Reported measurements

BaSO4 (Pnma, at 589.3 nm, barite) was studied experimentally, and its refractive index equals 1.6.

As measured, MgSO4(H2O)7 (at 589 nm, least principal value, 293 K) is found to have a refractive index of 1.4.

LiNdP4O12 (monoclinic, along b) was studied experimentally, and its refractive index equals 1.6.

As measured, UO2SO4(H2O)3 (Pnma, least principal value) is found to have a refractive index of 1.6.